{"formula": "NH4F (II, to NH4F III, 273 K)", "source": "experimental", "transition pressure [GPa]": 1.1}
{"formula": "NiF2 (P42/mnm, rutile type, to CaF2 type)", "source": "experimental", "transition pressure [GPa]": 8.5}
{"formula": "O2 (ε, to metallic ζ phase)", "source": "experimental", "transition pressure [GPa]": 96}
{"formula": "HfW2O8 (powder, cubic, to orthorhombic, 298 K)", "source": "experimental", "transition pressure [GPa]": 0.62}